Experiment gives Au (conductivity) a resistivity of 2.29 μΩ cm.